| Compound | $E_g$ (eV) |
|---|---|
| Ce6Si4S17 | 2.56 |
| CuAgZnSnS4 | 1.4 |